Reported measurements

| formula | ordered moment [μB], measured |
|---|---|
| Er (P63/mmc, hcp, amplitude of sinusoidal c-axis modulation, not ground state, for Er, along c, 52 K) | 7.6 |
| UAs (for U, 4 K) | 2.2 |